- Sr2Bi2O5 (298.15 K): heat capacity (experimental) 201.9 J/(mol K)
- Fe (average value): heat capacity (experimental) 25.1 J/(mol K)
- I2 (298 K): heat capacity (experimental) 55.97 J/(mol K)
- Au (293 K): heat capacity (experimental) 25.72 J/(mol K)
- SiI4 (Pa-3, 298 K): heat capacity (experimental) 108 J/(mol K)
- BeSO4 (298 K): heat capacity (experimental) 85.7 J/(mol K)
- Ni (273 K): heat capacity (experimental) 25.2 J/(mol K)
- KClO4 (Pnma, orthorhombic, 298 K): heat capacity (experimental) 110.2 J/(mol K)
- Bi2Te3 (polycrystal, 300 K): heat capacity (experimental) 124 J/(mol K)
- Ti: heat capacity (experimental) 25.01 J/(mol K)
- Mg3Si4O10(OH)2 (talc, mean over 0-100 C, 273 to 373 K): heat capacity (experimental) 332 J/(mol K)
- Cd3(SO4)3(H2O)8 (C2/c, 298 K): heat capacity (experimental) 640.1 J/(mol K)